Reported measurements

By experiment, one obtains for TlI (II, 298 K) a standard entropy of 29 cal/(mol K). By experiment, one obtains for NbC0.825 (S298 - S0, without zero-point entropy, 298 K) a standard entropy of 7.9 cal/(mol K). Measurements on ThOCl2 (298 K) yield a standard entropy of 27 cal/(mol K). Measurements on Ca5(PO4)3OH (P63/m, hydroxylapatite, 298.15 K) yield a standard entropy of 93 cal/(mol K). By experiment, one obtains for Ca3Si2O7 (rankinite, 298 K) a standard entropy of 50 cal/(mol K). By experiment, one obtains for Ir (298 K) a standard entropy of 8.7 cal/(mol K). Measurements on Al2SiO5 (disthene (kyanite), 298 K) yield a standard entropy of 21 cal/(mol K). Measurements on B4C (298.15 K) yield a standard entropy of 6.5 cal/(mol K).